Laboratory data

Ni2Si by measurement -> density 7.405 g/cm³
Al2O3 (alpha, 293 K) by measurement -> density 4 g/cm³